Values from experiment

composition & method & static permittivity \\
\hline
Zn0.4Al2.4O4 (Fd-3m, ceramic, spinel, microwave frequency, with cation vacancies) & experiment & 8.2 \\
Ca0.7Nd0.3Ti0.7Ga0.15Al0.15O3 (ceramic, microwave frequency) & experiment & 45 \\